Measured properties

| compound | unit cell, experimental |
|---|---|
| Ca12Al14O33 (I-43d, cubic, may contain zeolitic water) | a = 11.98 Å |
| CdSiO3 (monoclinic) | a = 6.95 Å, c = 15.07 Å |
| Sr2CrReO6 (double perovskite) | a = 5.52 Å, c = 7.8 Å |
| W2C (L'3) | a = 2.99 Å, c = 4.71 Å |